Values from experiment

Experiments find that Zn2Fe(PO4)2(H2O)4 (at 589 nm, phosphophyllite, greatest principal value) has a refractive index of 1.616. Experiment gives Na2Mg(SO4)2(H2O)4 (at 589 nm, astrakhanite, greatest principal value) a refractive index of 1.487. Experiments find that CuO (C2/c, tenorite, blue light, middle principal value) has a refractive index of 3.17. Experiment gives C (Fd-3m, diamond) a refractive index of 2.47. Experiments find that ThOF2 (amorphous, film, at 550 nm, evaporated film) has a refractive index of 1.5. Experiment gives HfO2 (film, at 550 nm, reactive low voltage ion plated, arc current 40 A, O2 pressure 10e-4 mbar) a refractive index of 2.13. Experiment gives BaWO4 (at 1064 nm, tetragonal) a refractive index of 1.84. Experiments find that AlO(OH) (at 589 nm, boehmite, single listed index) has a refractive index of 1.65.